Reported measurements

[measured] CdS (to NaCl (B1) structure): transition pressure = 33 kbar
[measured] GaP (to metallic phase; pressure-scale fixed point): transition pressure = 220 kbar